compound	band gap (experimental) [eV]
GaAs (Cr-doped, semi-insulating)	1.43
CuAlSnSe4 (tetragonal)	1.9
In0.52Al0.48As (direct, 300 K)	1.49
CuAlS2 (I-42d, chalcopyrite)	3.6
As2S3 (orpiment)	2.7
ZnO (P63mc, wurtzite, approximate value, 120 K)	3.4
K3Ta3B2O12 (powder, solid-state synthesis)	4.2
ZnSe (approximate)	2.7
PbSe (Fm-3m, rocksalt, direct, 77 K)	0.18
SnO2 (n-type electrode)	3.5
YbB6 (approximate, B 2p to Yb 5d)	0.3
SmS (Fm-3m, cubic, 4f to conduction band)	0.24
PbS (direct, 300 K)	0.4
Si (diamond-type, indirect)	1.1
WSe2	1.3
KGaSnSe4 (β, monoclinic, composition K0.996Ga1.038Sn0.963Se4)	1.73